Laboratory data

formula & method & Curie temperature [°C] \\
\hline
MnP (orthorhombic) & experiment & 25 \\
NdFe10Si2 (I4/mmm, ThMn12 type) & experiment & 301 \\
Fe (α) & experiment & 765 \\
Fe0.624Ni0.156Si0.10B0.12 (amorphous) & experiment & 456 \\